composition	magnetic order (experimental)
NdRh2Zn20 (powder)	antiferromagnetic
Co (Im-3m, film, bcc, metastable (110) film on GaAs(110))	ferromagnetic
Mn0.97Fe0.03CoSi (Pnma, polycrystal, TiNiSi type, textured, zero field; metamagnetic, 150 K)	antiferromagnetic
Dy0.93Y0.07 (P63/mmc, polycrystal, hexagonal, below about 56 K; spiral antiferromagnetic above, up to about 170 K)	ferromagnetic
GdB6	antiferromagnetic
KMnF3 (perovskite)	antiferromagnetic
KCuF3 (perovskite, linear-chain antiferromagnetism along [001])	antiferromagnetic
LaErO3 (Pnma)	antiferromagnetic
Fe0.651Ni0.349 (fcc)	ferromagnetic
(NH4)2CrCl4	ferromagnetic
PrNiO3 (P21/c, distorted perovskite, monoclinic P21/n)	antiferromagnetic
HoVO4 (I41/amd, zircon, ordering of hyperfine-enhanced Ho nuclear spins)	antiferromagnetic
K2FeF4	antiferromagnetic
ZnCr2Se4 (spinel)	antiferromagnetic
TmCu6Al6 (I4/mmm, ThMn12 type)	antiferromagnetic
ErRh4B4 (tetragonal, below reentrant transition, normal state)	ferromagnetic